Experimental results

[experimental] VO2 (α, 298 K): formation enthalpy = -713.7 kJ/mol
[experimental] AlCl3 (298 K): formation enthalpy = -704 kJ/mol
[experimental] Au3Hg: formation enthalpy = -2.5 kJ/mol
[experimental] PdCl2 (orthorhombic): formation enthalpy = -163 kJ/mol
[experimental] BaO (298 K): formation enthalpy = -556.9 kJ/mol
[experimental] PBr5 (relative to white phosphorus, 298 K): formation enthalpy = -276 kJ/mol
[experimental] WO2 (monoclinic, 298 K): formation enthalpy = -589.5 kJ/mol
[experimental] Ga2O (298.15 K): formation enthalpy = -360 kJ/mol
[experimental] TiBr4 (298 K): formation enthalpy = -649 kJ/mol
[experimental] MnCl2(H2O)4 (monoclinic, 298 K): formation enthalpy = -1686 kJ/mol
[experimental] CaMoO4 (powellite, tetragonal, 298 K): formation enthalpy = -1546 kJ/mol
[experimental] Fe2O3 (R-3c, hematite, 298 K): formation enthalpy = -825.5 kJ/mol
[experimental] SrUO4 (α, 298.15 K): formation enthalpy = -1989.6 kJ/mol
[experimental] HfO2 (monoclinic, 298 K): formation enthalpy = -1113 kJ/mol
[experimental] AlN (hexagonal): formation enthalpy = -318.2 kJ/mol
[experimental] Cd(ClO4)2(H2O)6 (hexagonal, 298 K): formation enthalpy = -2052.7 kJ/mol